Reported measurements

According to lab measurements, ErP (Fm-3m, NaCl type) has a Néel temperature of 4 K.

According to lab measurements, Fe0.26W0.74O2.22F0.78 (FeF3 type, hexagonal) has a Néel temperature of 62 K.

In the laboratory, CeC2 (tetragonal) shows a Néel temperature of 33 K.

In the laboratory, FeCl2(H2O)4 shows a Néel temperature of 1 K.

In the laboratory, Nd (P63/mmc, dhcp (ABAC), cubic sites, second lower ordering) shows a Néel temperature of 7.5 K.

In the laboratory, Mn3Fe2Si3 shows a Néel temperature of 162 K.

According to lab measurements, Au2Mn1.4Al0.6 has a Néel temperature of 415 K.

In the laboratory, CaMnO3 shows a Néel temperature of 120 K.

In the laboratory, V2O3 (approximate; first-order, coincides with insulator-metal transition) shows a Néel temperature of 160 K.

In the laboratory, RbO2 (approximate) shows a Néel temperature of 15 K.

In the laboratory, TbNiAl4 (upper of two antiferromagnetic transitions; zero field) shows a Néel temperature of 34 K.

According to lab measurements, Li2IrO3 (Cccm, γ, noncoplanar counter-rotating spiral order, approximate) has a Néel temperature of 38 K.

According to lab measurements, CsMn0.9958Cu0.0042Cl3(H2O)2 has a Néel temperature of 4.8 K.

In the laboratory, Cr0.999Re0.001 shows a Néel temperature of 333 K.

According to lab measurements, LaMnO3 (Pnma, orthorhombic, A-type spin order) has a Néel temperature of 140 K.

According to lab measurements, SmBa2Cu3O6.9 (rare-earth ordering, oxygen-rich, oxygen deficiency about 0.1) has a Néel temperature of 0.61 K.

According to lab measurements, PrBa2Cu3O7 (plane Cu2 spin ordering) has a Néel temperature of 280 K.

According to lab measurements, Gd1.85Sr0.15CuO4 (T', Cu sublattice ordering, approximate) has a Néel temperature of 285 K.

According to lab measurements, CsCoCl3(H2O)2 has a Néel temperature of 3.3 K.

In the laboratory, CoF2 (tetragonal) shows a Néel temperature of 37.7 K.

According to lab measurements, SmCo2B2C has a Néel temperature of 5.9 K.

In the laboratory, CeRh2Si2 (ThCr2Si2 type) shows a Néel temperature of 35 K.

According to lab measurements, NiO (Fm-3m, rock salt, approximate) has a Néel temperature of 530 K.

In the laboratory, La2CuO4 (Cmce, Bmab, oxygen-poor phase (delta ~0) in phase-separated La2CuO4.015 crystal) shows a Néel temperature of 260 K.

According to lab measurements, NdOFeAs (Fe sublattice, undoped) has a Néel temperature of 141 K.

According to lab measurements, Bi0.5La0.5MnO3 has a Néel temperature of 100 K.

In the laboratory, LaFe0.5V0.5O3 shows a Néel temperature of 299 K.

In the laboratory, Mn (α, approximate) shows a Néel temperature of 100 K.

In the laboratory, BaCo2(AsO4)2 (helimagnetic (incommensurate) order) shows a Néel temperature of 5.33 K.

According to lab measurements, Na0.78CoO2 (γ, spin-density-wave transition, possibly phase-separated sample) has a Néel temperature of 22 K.

According to lab measurements, (N2H5)2Co(SO4)2 (triclinic, long-range ordering of weakly coupled chains) has a Néel temperature of 1.6 K.

In the laboratory, UCu5 (polycrystal) shows a Néel temperature of 15 K.